Laboratory data

composition & method & Curie temperature [K] \\
\hline
Sm2Co17N3 & experiment & 783 \\
CuMg0.5Mn1.5O4 (spinel) & experiment & 57 \\
NdCr2Al20 & experiment & 1.7 \\
NiFe2O4 (spinel) & experiment & 860 \\
ErFe4B & experiment & 640 \\
Cu2MnIn (Fm-3m, L2_1 (Heusler)) & experiment & 506 \\
Mn3ZnC & experiment & 338 \\
Fe3GeTe2 (van der Waals magnet, layer-dependent) & experiment & 200 \\
NiPtF6 (R-3, LiSbF6 type) & experiment & 8 \\
Co2FeGe & experiment & 1000 \\
Fe3Se4 (NiAs-type) & experiment & 314 \\
DyNi4B & experiment & 15 \\
ErRh4B4 & experiment & 0.98 \\
Tb (P63/mmc, hcp) & experiment & 219.6 \\
HoMn2 (P63/mmc, C14) & experiment & 26 \\
HoN (Fm-3m, powder, NaCl type) & experiment & 18 \\
Rh1.10Mn1.10Sb0.80 (F-43m, C1b) & experiment & 350 \\
Dy0.6Er0.4Al2 (in 19 kOe field) & experiment & 49 \\
GdFe10.8W1.2 (I4/mmm, ThMn12 type) & experiment & 570 \\
Er0.11Ho0.89Rh4B4 & experiment & 5.56 \\
La0.7Ca0.3MnO3 (ceramic, orthorhombic perovskite, in 500 Oe, air-sintered and quenched) & experiment & 218 \\
YCo4B (P6/mmm, CeCo4B type) & experiment & 382 \\
La0.7Sr0.25K0.05MnO3 (perovskite) & experiment & 343 \\
Fe3GeTe2 (film, 8 nm thick MBE film, approximate value) & experiment & 200 \\